Values from experiment

- InSb (for In): diffusion prefactor D0 (lab-measured) 1.76e+13 cm²/s
- Ge (for Cu, 623 to 1023 K): diffusion prefactor D0 (lab-measured) 0.004 cm²/s
- Al2O3 (high temperature, for Al): diffusion prefactor D0 (lab-measured) 28 cm²/s
- NiAl2O4 (spinel, for Ni): diffusion prefactor D0 (lab-measured) 0.0003 cm²/s
- Si (amorphous, film, hydrogenated a-Si:H, n-type, 1000 ppm gas-phase doping, deuterium tracer, for H, 403 to 573 K): diffusion prefactor D0 (lab-measured) 0.05 cm²/s
- Au (polycrystal, for Au, 977 to 1321 K): diffusion prefactor D0 (lab-measured) 0.091 cm²/s
- KBr (for Xe, 290 to 570 K): diffusion prefactor D0 (lab-measured) 10 cm²/s
- Li2SO4 (face-centred cubic, for Rb, 863 to 1093 K): diffusion prefactor D0 (lab-measured) 2.7e-05 cm²/s
- Ag0.957Ge0.043 (polycrystal, for Ag, 973 to 1123 K): diffusion prefactor D0 (lab-measured) 1.89 cm²/s
- Ti (polycrystal, β, for Fe, 1173 to 1873 K): diffusion prefactor D0 (lab-measured) 0.0078 cm²/s
- Ni (lattice self-diffusion, for Ni, 1123 to 1373 K): diffusion prefactor D0 (lab-measured) 0.48 cm²/s
- Co0.49Ni0.51 (polycrystal, paramagnetic region, for Co): diffusion prefactor D0 (lab-measured) 0.12 cm²/s